composition	bond length (experimental) [Å]
Cu(NH3)6Cl2 (tetragonal, four short bonds of elongated octahedron, for Cu-N)	2.1
Li0.11MgZn1.89 (P63/mmc, 14-layer Laves phase, average, for Mg-Zn)	3.1
NaMnHP2O7 (shortest Na-O distance, for Na-O)	2.3
LiAg2(NO2)3 (C2/c, shortest, to disordered nitrite, for Ag-N)	2.2
GaP (F-43m, zincblende, for Ga-P, 298 K)	2.4
WP (metal-metal distance in metal atom chains, for W-W)	2.9
SnTe (Fm-3m, rock-salt, for Sn-Te)	3.2
TlSbTe2 (rhombohedral, for Sb-Te)	3.1
XeF2(IF5) (I4/m, apical F of IF5 pyramid, for I-F)	1.8
LiYF4 (shorter of two Y-F distances, for Y-F)	2.2
SiS2 (Ibam, SiS2 type, for Si-S)	2.1
LiSrN (P42/mmc, for Sr-N)	2.6
Zn2Mo3O8 (Mo1-O2 bond, for Mo-O)	1.9
CeIn3 (AuCu3 type, shortest Ce-Ce spacing, for Ce-Ce)	4.7
P3N3Cl6 (Pnma, cyclic trimer, orthorhombic, molecular crystal, for P-N)	1.6
Ni24.25Co24.25Fe24.25Cr24.25Pd3 (Fm-3m, fcc, average over all atomic pairs, from average lattice)	2.5
Cr (Im-3m, bcc, for Cr-Cr, 298 K)	2.5
GdSi1.4 (Imma, α-GdSi2 type, Si(2)-Si(2), Si-deficient, nominally GdSi2, for Si-Si)	2.2
CuRh2S4 (Fd-3m, cuprorhodsite, octahedral site, for Rh-S)	2.4
Ce2Zr2O7 (average, coordination number 8, for Ce-O)	2.5
CoTe (NiAs type, for Co-Te)	2.6
Li2MnCl4 (Fd-3m, powder, inverse spinel, tetrahedral Li site, for Li-Cl)	2.4
Yb (Fm-3m, α, fcc (A1), for Yb-Yb, 293 K)	3.9
La (α, for La-La)	3.7